Laboratory data

NaFe3(SO4)2(OH)6 (R-3m, jarosite, 120 degree q=0 type structure) by measurement -> magnetic order antiferromagnetic
Ni2MnGa0.5Al0.5 (Pm-3m, B2, as-quenched) by measurement -> magnetic order antiferromagnetic
GdCo2B2 (polycrystal, low field up to 0.2 T) by measurement -> magnetic order antiferromagnetic
URuSn (P-62m, ZrNiAl type) by measurement -> magnetic order ferromagnetic
LiMnCrF6 by measurement -> magnetic order ferrimagnetic
FeCl2 (hexagonal layer) by measurement -> magnetic order antiferromagnetic
SmFeO3 (perovskite) by measurement -> magnetic order antiferromagnetic
MnFeCrO4 (Fd-3m, spinel) by measurement -> magnetic order ferrimagnetic
CaMnO3 (orthorhombic perovskite, Type G, spins canted with weak ferromagnetic component) by measurement -> magnetic order antiferromagnetic
TbFe4P12 (Im-3, filled skutterudite) by measurement -> magnetic order ferromagnetic
FeSn2 (I4/mcm) by measurement -> magnetic order antiferromagnetic
HoMnO3 (orthorhombic, E-type, high-pressure form) by measurement -> magnetic order antiferromagnetic
CsO2 (very probable) by measurement -> magnetic order antiferromagnetic
LaMn3V4O12 by measurement -> magnetic order antiferromagnetic
FeTiO3 (corundum structure) by measurement -> magnetic order antiferromagnetic
Ni3Fe (Pm-3m, Cu3Au type, ordered) by measurement -> magnetic order ferromagnetic
Fe7Se8 (NiAs type with ordered Fe vacancies) by measurement -> magnetic order ferrimagnetic
Y2Ru2O7 (Fd-3m, pyrochlore) by measurement -> magnetic order antiferromagnetic
EuCd2Sb2 (P-3m1, CaAl2Si2 type) by measurement -> magnetic order antiferromagnetic
DyCo2B2 by measurement -> magnetic order antiferromagnetic
Er (at very low temperature) by measurement -> magnetic order ferromagnetic
CeRhGe by measurement -> magnetic order antiferromagnetic
UPt3 (long-range order below 20 mK) by measurement -> magnetic order antiferromagnetic
FeF3 (canted spins) by measurement -> magnetic order antiferromagnetic